According to lab measurements, Cu (fcc, for Al) has a diffusion prefactor D0 of 0.38 cm²/s.

According to lab measurements, Fe0.99Sb0.01 (chemical interdiffusion, for Sb, 1053 to 1223 K) has a diffusion prefactor D0 of 640 cm²/s.

In the laboratory, Xe (solid, for Xe, 121 to 158 K) shows a diffusion prefactor D0 of 7.3 cm²/s.

In the laboratory, Ni (chemical diffusion, 0-12 at% Cr, for Cr, 1273 to 1573 K) shows a diffusion prefactor D0 of 0.604 cm²/s.

In the laboratory, Fe (Fm-3m, γ, fcc, for As) shows a diffusion prefactor D0 of 0.58 cm²/s.

In the laboratory, Nb (for V, 1898 to 2348 K) shows a diffusion prefactor D0 of 0.47 cm²/s.

According to lab measurements, Fe0.4Pd0.6 (polycrystal, for Fe, 1373 to 1523 K) has a diffusion prefactor D0 of 0.69 cm²/s.

In the laboratory, Pu0.4Zr0.6 (εβ, intrinsic diffusion in concentration gradient, for Zr) shows a diffusion prefactor D0 of 0.2 cm²/s.

According to lab measurements, Ta (bcc, low-temperature term of two-exponential fit, for Ta) has a diffusion prefactor D0 of 0.1 cm²/s.

In the laboratory, MgO (for Ca, 1173 to 1973 K) shows a diffusion prefactor D0 of 2.95e-05 cm²/s.

According to lab measurements, Nb0.95Cr0.05 (interdiffusion, for Cr-Nb, 1373 to 1897 K) has a diffusion prefactor D0 of 0.31 cm²/s.

According to lab measurements, Cd (for Au, in the basal plane, 448 to 583 K) has a diffusion prefactor D0 of 3.16 cm²/s.

In the laboratory, Fe (fcc, interstitial, for H) shows a diffusion prefactor D0 of 0.01 cm²/s.

According to lab measurements, HgTe (for Mn, 523 to 623 K) has a diffusion prefactor D0 of 0.00015 cm²/s.

In the laboratory, Co0.572Ga0.428 (polycrystal, for Co, 1193 to 1345 K) shows a diffusion prefactor D0 of 200 cm²/s.

In the laboratory, Fe0.98V0.02 (for Fe, 973 to 1773 K) shows a diffusion prefactor D0 of 1.39 cm²/s.

According to lab measurements, Ag (for Ag) has a diffusion prefactor D0 of 0.835 cm²/s.

In the laboratory, Si (amorphous, film, undoped a-Si:H, 7.6 at.% H, for H) shows a diffusion prefactor D0 of 0.011 cm²/s.

According to lab measurements, Fe0.645Al0.355 (polycrystal, for Co) has a diffusion prefactor D0 of 210 cm²/s.

In the laboratory, Li (polycrystal, purity listed as 92.5%, for Au, 320 to 426 K) shows a diffusion prefactor D0 of 0.21 cm²/s.

In the laboratory, ZnO (for Cu, 1373 to 1523 K) shows a diffusion prefactor D0 of 2e+07 cm²/s.

According to lab measurements, Fe (γ (fcc), for C) has a diffusion prefactor D0 of 0.2 cm²/s.

In the laboratory, Ag0.918Cu0.082 (for Ag, 973 to 1113 K) shows a diffusion prefactor D0 of 0.06 cm²/s.

In the laboratory, Fe (Im-3m, polycrystal, α, for W, 1028 to 1148 K) shows a diffusion prefactor D0 of 0.29 cm²/s.